formula, source, pressure derivative of the bulk modulus
NiF2, experimental, 5
"Fe3C (Pnma, cementite, orthorhombic, from 0-30 GPa compression fit, 300 K)", experimental, 4.8
YCrO3, experimental, 3.7
"GeO2 (quartz structure, isothermal)", experimental, 2.2
"MgO (Fm-3m, rock salt, isothermal modulus, 298 K)", experimental, 4.29
"KF (B2, isothermal, high-pressure phase, extrapolated to zero pressure)", experimental, 5.4
RbI (260 K), experimental, 5.407
"NaCl (Fm-3m, halite, adiabatic modulus)", experimental, 5.256
"AgMg (isothermal, 298 K)", experimental, 3.6
Co, experimental, 4.26
"Fe0.95O (wüstite, adiabatic, below 4.7 GPa)", experimental, 6.1
Mg10Si3O18H4 (superhydrous phase B), experimental, 5.8
"SrF2 (Fm-3m, fluorite, adiabatic modulus, 295 K)", experimental, 4.76
"Al (isothermal modulus, 298 K)", experimental, 5.006
"C60 (fcc, 336 K)", experimental, 21.5
"Na (isothermal, 298 K)", experimental, 3.62